Experiment gives Ga2S3 (298 K) a standard entropy of 33.4 cal/(mol K).